{"formula": "Si (intrinsic, chemical source, for As)", "source": "measured", "activation energy of diffusion [eV]": 4.1}